[lab-measured] Ir (Fm-3m, fcc, 293 K): density = 22.5 g/cm³
[lab-measured] KFe3(SO4)2(OH)6 (jarosite, rhombohedral, specific gravity of mineral): density = 3.2 g/cm³
[lab-measured] Pb5(OH)5Cu(S2O3)3(H2O)2 (steverustite, X-ray density): density = 5.15 g/cm³
[lab-measured] BaSiO3: density = 4.44 g/cm³
[lab-measured] NbS2 (hexagonal): density = 4.41 g/cm³
[lab-measured] Cu1.78S (C2/m, roxbyite, calculated from X-ray cell): density = 5.56 g/cm³
[lab-measured] La6CoGe2S14 (hexagonal, from X-ray cell): density = 4.607 g/cm³
[lab-measured] Sn (white): density = 7.28 g/cm³
[lab-measured] Al2SiO4F2 (topaz, white/blue variety): density = 3.56 g/cm³
[lab-measured] TiO2 (P42/mnm, rutile): density = 4.21 g/cm³
[lab-measured] AlF3: density = 3.2 g/cm³
[lab-measured] AgInSe2 (I-42d, chalcopyrite, 298 K): density = 5.82 g/cm³
[lab-measured] TiS2 (C6): density = 3.22 g/cm³
[lab-measured] Cu (298 K): density = 8.968 g/cm³
[lab-measured] Th (initial density of shock samples): density = 11.68 g/cm³
[lab-measured] Na3H(PO3)4 (P21/c, X-ray density): density = 2.61 g/cm³